composition	diffusion prefactor D0 (experimental) [cm²/s]
InSb (approximate, for Co)	1e-07
Fe0.95Mn0.05 (chemical interdiffusion coefficient, for Mn, 1123 to 1573 K)	0.072